Laboratory data

GdS (apparent moment at ordinary temperatures, for Gd) by measurement -> effective paramagnetic moment 8.2 μB